Measured properties

formula, source, refractive index
"Ca5(PO4)3F (at 589 nm, apatite, in the basal plane)", lab-measured, 1.637